compound, source, core-level binding energy [eV]
"FeTi (2p3/2, relative to Fermi level, for Ti)", measured, 454.1
"ZnTe (3d5/2, for Te)", measured, 573.3
"ZnSe (3d, for Zn)", measured, 10.5
"In2S3 (3d5/2, for In)", measured, 444.7
"Ga2O3 (C2/m, β, Ga 2p main line, UHV-cleaved, for Ga)", measured, 1119.3
"KI (3d3/2, for I)", measured, 631.7
"ZnTe (film, Te 3d5/2, relative to valence band maximum, for Te)", measured, 571.88
"La2O3 (1s, C 1s set at 284.9 eV, for O)", measured, 528.8
"C (monolayer, graphene, C 1s, on Ni(111), top-fcc domains, higher component of doublet, for C)", measured, 285.1
"KCa2Nb3O10 (powder, 1s, lattice oxygen, C 1s reference at 285 eV, for O)", measured, 529.4
"CdSe (3d5/2, for Cd)", measured, 405
"Pt (4f7/2, for Pt)", measured, 71.12
"CaO (film, 1s, for O)", measured, 528.9
"Ga2O3 (2p3/2, for Ga)", measured, 1118
"S (S 2p3/2, referenced to Au 4f7/2 at 84.0 eV, for S)", measured, 163.7
"Na2MoO4 (3p1/2, for Mo)", measured, 415
"Er (4p3/2, for Er)", measured, 320
"As2O5 (O 1s, referenced to adventitious C 1s at 284.6 eV, for O)", measured, 531.4
"Cu (2p3/2, Mg K-alpha source, for Cu)", measured, 932.66
"CdO2 (O 1s, average of database entries, for O)", measured, 530.5
"Nd2O3 (O 1s, average of database entries, for O)", measured, 530.1
"Mg0.23Zn0.77O (P63mc, film, wurtzite, 2p1/2, for Zn)", measured, 1044.2
"Fe0.35Co0.35Ge0.30 (amorphous, film, 2p3/2, Fe0 component, for Fe)", measured, 707.1
"PbSe (3d3/2, Na and Cl doped, for Se)", measured, 54.2
"Tb (3p3/2, for Tb)", measured, 1611
"PbCO3 (Pnma, cerussite, 4f7/2, untreated mineral, for Pb)", measured, 139.2
"Cd (M4 (3d3/2), for Cd)", measured, 411
"NaNO2 (1s, for Na)", measured, 1071.6
"Al2O3 (1s, referenced to C 1s at 285.0 eV, for O)", measured, 531.8
"Rb (3p1/2, for Rb)", measured, 248
"Pb2P2S6 (4f5/2, C 1s at 285.0 eV, for Pb)", measured, 143
"Pb (4d3/2, for Pb)", measured, 434